For AgBi, the band gap is zero.

$E_g$(Cs2BiAgBr6) = 2.19 eV.

Bi2Pd is a metal ($E_g$ = 0 eV).

BiCu has no band gap: it is a metal.